Au0.5Pt0.5 has a forbidden gap of 0 eV. It is a metal.

SrPt4Ge12 is a metal, with no forbidden gap.

The forbidden gap of PuPt2 is 0 eV, as it is metallic.

What is the forbidden gap of CePt4Ge12? It has none, as it is a metal.

What is the forbidden gap of PtSb? It has none, as it is a metal.

CePt3Si has no forbidden gap: it is a metal.